GaP (highest observed, 77 K) | experimental | electron mobility 0.22 m²/(V s)
InSb (F-43m, ZnS type, approximate value, 300 K) | experimental | electron mobility 7.8 m²/(V s)
Si (1.5e+10 carriers per cm³, intrinsic, 300 K) | experimental | electron mobility 0.14 m²/(V s)
CdS | experimental | electron mobility 0.035 m²/(V s)
GaAs (F-43m, zincblende, highest reported value, Hall, 300 K) | experimental | electron mobility 0.85 m²/(V s)
(Cd0.7Zn0.26Mn0.04)3As2 (3e+18 carriers per cm³, Hall, 4.2 K) | experimental | electron mobility 1.4 m²/(V s)
ZnS (pure, 300 K) | experimental | electron mobility 0.0165 m²/(V s)
Hg0.71Cd0.29Te (film, 7e+14 carriers per cm³, n-type, Bi-doped, 200 C Hg-saturated anneal, Hall, 77 K) | experimental | electron mobility 4.4 m²/(V s)
GaSb (intrinsic, 300 K) | experimental | electron mobility 0.5 m²/(V s)
Hg0.82Cd0.18Se (film, MBE epilayer on GaSb, grown at 70 C (best quality), 132 K) | experimental | electron mobility 6.8 m²/(V s)
HgSe (3.8e+17 carriers per cm³, Hall, 100 K) | experimental | electron mobility 4.78 m²/(V s)
Ga0.05In0.95Sb (polycrystal, 300 K) | experimental | electron mobility 3.5 m²/(V s)
SrTiO3 (4 K) | experimental | electron mobility 0.3 m²/(V s)
InSb (zincblende, 298 K) | experimental | electron mobility 7.8 m²/(V s)
SiC (P63mc, 6H, doping about 1e17 cm-3, 300 K) | experimental | electron mobility 0.025 m²/(V s)
InP (F-43m, zincblende, carrier density below 1e15 cm-3, 77 K) | experimental | electron mobility 6 m²/(V s)